dialuminum triselenide (Al₂Se₃)
Energy gap: 3.1 eV

CuIn₃Se₅
Energy gap: 1.21 eV